- SiO2 (with Ga2O3, SiO2's edge is higher): size of the conduction band offset (measured) 2.9 eV
- In0.53Ga0.47As (lattice-matched, with In0.52Al0.48As): size of the conduction band offset (measured) 0.52 eV
- In0.53Ga0.47As (with AlAs, AlAs's edge is higher, 300 K): size of the conduction band offset (measured) 1 eV
- AlN (film, ECR MBE film, with GaN, AlN's edge is higher): size of the conduction band offset (measured) 2 eV
- Al2O3 ((0001) face, GaN (0001) surface, with GaN, Al2O3's edge is higher): size of the conduction band offset (measured) 2.2 eV
- GaN (F-43m, zincblende, at Gamma point, with AlN): size of the conduction band offset (measured) 1.4 eV